Task: give the experimental result for CoSbS (7.7e+19 carriers per cm³, 2 at% Pd added, n-type, 298 K).
Answer: electron mobility 9.7 cm²/(V s)

Task: give the experimental result for Ga0.47In0.53As (film, 1e+15 carriers per cm³, vapour-phase epitaxy, 300 K).
Answer: electron mobility 10050 cm²/(V s)

Task: give the experimental result for AlP (lightly doped, 300 K).
Answer: electron mobility 80 cm²/(V s)

Q: What electron mobility has been measured for CdTe (sphalerite, 298 K)?
A: 1200 cm²/(V s).